When BeO (ceramic, at 1 MHz, 99.5 wt% pure) is measured, the static permittivity is 6.8.

Researchers measured Ca0.3Sr0.7(Y0.5Nb0.5)O3 (Pnma, ceramic, orthorhombic Pbnm, microwave frequency) and found that its static permittivity is 26.